Measured properties

Ba0.75Sr0.25TiO3 (ceramic, approximate, dielectric peak at 100 kHz, sintered at 1250 C) | lab-measured | ferroelectric Curie temperature 55 °C
K0.45Na0.55NbO3 (ceramic, doped with 0.5 mol% K4CuNb8O23) | lab-measured | ferroelectric Curie temperature 410 °C
(KNbO3)0.32(LiNbO3)0.16(BaNb2O6)0.52 (TPTB (tungsten bronze type)) | lab-measured | ferroelectric Curie temperature 480 °C
Bi2TaO5F (layer perovskite-like) | lab-measured | ferroelectric Curie temperature 10 °C
La2Ti2O7 (layered perovskite) | lab-measured | ferroelectric Curie temperature 1500 °C
PbZr0.6Ti0.4O3 (ceramic) | lab-measured | ferroelectric Curie temperature 350 °C
Pb(Sc0.5Nb0.5)0.57Ti0.43O3 (ceramic, perovskite) | lab-measured | ferroelectric Curie temperature 248 °C
BaLi0.3Al1.7F0.6O3.4 (hexagonal) | lab-measured | ferroelectric Curie temperature 140 °C
Na0.5K0.5NbO3 (ceramic, loses polarization at about 180 C) | lab-measured | ferroelectric Curie temperature 420 °C
NH4HSO4 (upper transition; lower at -119 C) | lab-measured | ferroelectric Curie temperature -3 °C
Na0.44K0.04Bi0.48Ba0.04TiO3 (ceramic) | lab-measured | ferroelectric Curie temperature 262 °C
K0.5Na0.5NbO3 (ceramic, perovskite, approximate value) | lab-measured | ferroelectric Curie temperature 420 °C
Bi0.36Pb0.64Sc0.36Ti0.64O3 (ceramic, perovskite, 2.00 mol% Fe-doped) | lab-measured | ferroelectric Curie temperature 451 °C
LiTaO3 (approximate, near-congruent composition) | lab-measured | ferroelectric Curie temperature 600 °C
PbMg0.25Nb0.5Ti0.25O3 (ceramic, perovskite) | lab-measured | ferroelectric Curie temperature 150 °C
Pb((Mg0.3333Nb0.6667)0.4Ti0.352Zr0.248)O3 (ceramic, perovskite, Sm-doped) | lab-measured | ferroelectric Curie temperature 184 °C
Pb(Zn0.3333Nb0.6667)0.2(Zr0.5Ti0.5)0.8O3 (ceramic, perovskite, temperature of permittivity maximum, diffuse transition, undoped) | lab-measured | ferroelectric Curie temperature 323 °C
Pb(In0.5Nb0.5)O3 (pseudocubic perovskite, relaxor) | lab-measured | ferroelectric Curie temperature 90 °C
BaTiO3 (approximate, tetragonal to cubic) | lab-measured | ferroelectric Curie temperature 120 °C
(K0.44Na0.52Li0.04)(Nb0.86Ta0.10Sb0.04)O3 (ceramic, tetragonal perovskite) | lab-measured | ferroelectric Curie temperature 253 °C
(NH4)V(SO4)2(H2O)12 | lab-measured | ferroelectric Curie temperature -157 °C
Pb0.92Li0.04Al0.04ZrO3 (film, perovskite, temperature of permittivity maximum, diffuse relaxor-like transition) | lab-measured | ferroelectric Curie temperature 164.1 °C
Bi3TiNbO9 (ceramic) | lab-measured | ferroelectric Curie temperature 914 °C
BaTiO3 (perovskite, first-order transition) | lab-measured | ferroelectric Curie temperature 120 °C
LiNbO3 (stoichiometric) | lab-measured | ferroelectric Curie temperature 1210 °C
Na0.395K0.07Bi0.465Ba0.07TiO3 (ceramic) | lab-measured | ferroelectric Curie temperature 280 °C
PbTi0.07Zr0.93O3 (approximate) | lab-measured | ferroelectric Curie temperature 240 °C
PbTiO3 (film, perovskite, epitaxial film about 0.4 um thick on (0001) sapphire, at 100 kHz) | lab-measured | ferroelectric Curie temperature 490 °C
PbIn0.205Mg0.0567Nb0.3183Ti0.42O3 (tetragonal perovskite) | lab-measured | ferroelectric Curie temperature 253 °C
K0.45Sr0.55La0.06Nb1.73O5.19 (composition is that of the melt) | lab-measured | ferroelectric Curie temperature 59 °C
K0.40Na0.60NbO3 (grown with internal stress) | lab-measured | ferroelectric Curie temperature 421 °C
Pb(Zn0.33Nb0.67)O3 | lab-measured | ferroelectric Curie temperature 140 °C